Experimental results

According to lab measurements, (NO)RuF6 (cubic) has a unit cell of a = 10.087 Å.
In the laboratory, Mg2(OH)B2O4(OH) (szaibelyite, natural mineral, Mg1.88Fe0.042Mn0.01Ca0.05, 0.2 H2O) shows a unit cell of a = 12.562 Å, b = 10.418 Å, c = 3.128 Å.
According to lab measurements, TiO2 (I41/amd, anatase) has a unit cell of a = 3.784 Å, c = 9.515 Å.
According to lab measurements, Cu7.82SiS5.82Br0.18 (cubic) has a unit cell of a = 9.836 Å.
In the laboratory, Nb2Al (tetragonal) shows a unit cell of a = 9.945 Å, c = 5.171 Å.
According to lab measurements, Pb3GeO2(OH)2(SO4)2 (itoite) has a unit cell of a = 8.47 Å, b = 5.38 Å, c = 6.94 Å.
In the laboratory, Yb3Ni7B2 (P6/mmm, 298 K) shows a unit cell of a = 4.992 Å, c = 6.975 Å.
According to lab measurements, NbZn2 (P63/mmc, hexagonal) has a unit cell of a = 5.06 Å, c = 16.35 Å.
According to lab measurements, Co3W (P63/mmc, DO19) has a unit cell of a = 5.12 Å, c = 4.12 Å.
According to lab measurements, Ge (cF8) has a unit cell of a = 5.657 Å.
According to lab measurements, YbNiSi2 (CeNiSi2 type) has a unit cell of a = 3.862 Å, b = 16.07 Å, c = 3.808 Å.
In the laboratory, BaPbO3 (perovskite, cubic or pseudocubic cell) shows a unit cell of a = 4.273 Å.
According to lab measurements, Cu8GeS6 (β', 298 K) has a unit cell of a = 9.9 Å.
According to lab measurements, CaSi (CrB type (Bf)) has a unit cell of a = 4.59 Å, b = 10.795 Å, c = 3.91 Å.
In the laboratory, Co3Se4 (Cr3S4 type, body-centred I2/m cell) shows a unit cell of a = 6.14 Å, b = 3.57 Å, c = 10.43 Å.
According to lab measurements, (NH4)7U6F31 (R-3) has a unit cell of a = 15.4 Å, c = 10.49 Å.
According to lab measurements, Na3TlF6 (cryolite type) has a unit cell of a = 5.723 Å, b = 5.897 Å, c = 8.287 Å.
According to lab measurements, Rb2SnBr6 (Fm-3m, K2PtCl6 type) has a unit cell of a = 10.58 Å.
In the laboratory, Ca (face-centered cubic, 298 K) shows a unit cell of a = 5.582 Å.
In the laboratory, K2MnV4O12 (ronneburgite) shows a unit cell of a = 8.183 Å, b = 9.247 Å, c = 8.651 Å.
According to lab measurements, V3O5 (monoclinic, low-temperature, below the 430 K transition) has a unit cell of a = 9.87 Å, b = 5.052 Å, c = 7.012 Å.
In the laboratory, Cu2Sn4S9 (cubic) shows a unit cell of a = 10.4 Å.
According to lab measurements, LiH (Fm-3m, rock-salt, 7LiH isotopic composition, 298 K) has a unit cell of a = 4.083 Å.
In the laboratory, BaSnO3 (cubic) shows a unit cell of a = 4.11 Å.